{"formula": "SrTiO3 (at 410 nm)", "source": "experimental", "refractive index": 2.631}
{"formula": "MgAl2O4 (Fd-3m, at 589.3 nm, spinel)", "source": "experimental", "refractive index": 1.727}
{"formula": "MgCO3 (R-3c, at 589 nm, magnesite, in the basal plane, 298 K)", "source": "experimental", "refractive index": 1.7}
{"formula": "Ca4Al6O12SO4 (at 589 nm, only one index listed)", "source": "experimental", "refractive index": 1.568}
{"formula": "Na2BaAl4Si4O16 (at 589 nm, banalsite, least principal value)", "source": "experimental", "refractive index": 1.5695}
{"formula": "Si (at 4300 nm)", "source": "experimental", "refractive index": 3.4242}
{"formula": "TiO2 (film, visible)", "source": "experimental", "refractive index": 2.4}
{"formula": "MnCa6(Be2OOH)2(Si3O10)2 (at 589 nm, harstigite, middle principal value)", "source": "experimental", "refractive index": 1.68}
{"formula": "Pr(NO3)3(H2O)6 (at 589 nm, greatest principal value)", "source": "experimental", "refractive index": 1.558}
{"formula": "Ni3(PO4)2(H2O)8 (at 589 nm, greatest principal value)", "source": "experimental", "refractive index": 1.68}
{"formula": "Cs2PtCl6 (Fm-3m, at 589 nm, cubic I1_1)", "source": "experimental", "refractive index": 1.757}
{"formula": "GaP (wavelength above 8 um)", "source": "experimental", "refractive index": 2.8}
{"formula": "CuSeO3(H2O)2 (P21/c, at 589 nm, clinochalcomenite, middle principal value)", "source": "experimental", "refractive index": 1.723}
{"formula": "CaZrAl9O15(BO3) (at 589 nm, painite, least principal value)", "source": "experimental", "refractive index": 1.781}
{"formula": "K2Cd(NO2)4 (at 589 nm, least principal value)", "source": "experimental", "refractive index": 1.556}
{"formula": "(NH4)2NaFe(CN)6 (at 589 nm, middle principal value)", "source": "experimental", "refractive index": 1.587}